Experimental results

BaTiO3 (tetragonal, r33, unclamped, 293 K) was studied experimentally, and its Pockels coefficient equals 80 pm/V.
As measured, CdTe (at 27950 nm, cubic (-43m), r41) is found to have a Pockels coefficient of 5.04 pm/V.
LiNbO3 (at 632.8 nm, r22, unclamped, at 1 kHz, Li/(Li+Nb) = 48.69%) was studied experimentally, and its Pockels coefficient equals 4.67 pm/V.
As measured, LiTaO3 (at 633 nm, r51, clamped (high frequency)) is found to have a Pockels coefficient of 20 pm/V.
SrB4O7 (at 633 nm, r51 (printed r131), 295 K) was studied experimentally, and its Pockels coefficient equals 0.22 pm/V.
CuCl (at 3390 nm, cubic -43m, r41, clamped (high frequency)) was studied experimentally, and its Pockels coefficient equals 2.2 pm/V.
As measured, RbTiOAsO4 (at 632.8 nm, r13, unclamped, 298 K) is found to have a Pockels coefficient of 13.5 pm/V.
As measured, AgGaS2 (r63, unclamped) is found to have a Pockels coefficient of 3 pm/V.